In the laboratory, NaCl (rocksalt) shows a density of 2.163 g/cm³.

In the laboratory, ZnS (300 K) shows a density of 4.088 g/cm³.

In the laboratory, SnTe3O8 (cubic, experimental density) shows a density of 6.02 g/cm³.

In the laboratory, N2 (solid, specific gravity relative to water, 20.7 K) shows a density of 1.026 g/cm³.

According to lab measurements, Sb2S2O (kermesite, specific gravity) has a density of 4.68 g/cm³.

According to lab measurements, GdH3 has a density of 6.57 g/cm³.

According to lab measurements, Al3(PO4)2(OH)3(H2O)5 (wavellite, mineral, given as specific gravity) has a density of 2.33 g/cm³.

According to lab measurements, V3Si (cubic) has a density of 5.7 g/cm³.

According to lab measurements, CsAgO (I-4, KAgO type, X-ray density) has a density of 5.26 g/cm³.

In the laboratory, Nd2O3 (P-3m1) shows a density of 7.24 g/cm³.

In the laboratory, GaAs (293 K) shows a density of 5.31 g/cm³.

According to lab measurements, NaCaAlF6(H2O) (C2/c, pachnolite, calculated from unit cell) has a density of 2.983 g/cm³.

According to lab measurements, B4C (rhombohedral, theoretical density) has a density of 2.52 g/cm³.

According to lab measurements, Sb (hexagonal) has a density of 6.697 g/cm³.

According to lab measurements, Eu (Im-3m, bcc) has a density of 5.234 g/cm³.

According to lab measurements, Al2SiO4F2 (Pnma, topaz) has a density of 3.5 g/cm³.

According to lab measurements, Ho (293 K) has a density of 8.78 g/cm³.

According to lab measurements, ZnTe (F-43m, zincblende, 300 K) has a density of 5.65 g/cm³.

In the laboratory, GdPb2BiS5 (orthorhombic, experimental density) shows a density of 6.81 g/cm³.

According to lab measurements, N2 (solid, solid, low temperature) has a density of 1.026 g/cm³.

In the laboratory, BaF2 (cubic) shows a density of 4.89 g/cm³.

In the laboratory, SN ((SN)x polymer) shows a density of 2.32 g/cm³.

In the laboratory, LiF (initial density of shock-compression sample) shows a density of 2.62 g/cm³.

In the laboratory, Ca2Al2O5(H2O)8 (β, printed as relative density) shows a density of 1.97 g/cm³.

In the laboratory, IrGe1.5S1.5 (skutterudite-type, 298 K) shows a density of 8.12 g/cm³.

In the laboratory, Li2PtF6 (P21/c, Na2SnF6 type) shows a density of 5.41 g/cm³.

In the laboratory, Mg2SiO4 (Fd-3m, γ spinel, magnesium end-member, 298 K) shows a density of 3.55 g/cm³.

According to lab measurements, CdCl2 has a density of 4.08 g/cm³.

In the laboratory, RbEuSiS4 (orthorhombic) shows a density of 3.628 g/cm³.

In the laboratory, (NH4)2Mg(MoO4)2(H2O)2 (P21/c, kröhnkite type) shows a density of 2.608 g/cm³.

According to lab measurements, MgSiO3 (orthopyroxene) has a density of 3.21 g/cm³.

In the laboratory, Na2Co(B3P2O11(OH))(H2O)0.67 (hexagonal, calculated from X-ray cell) shows a density of 2.781 g/cm³.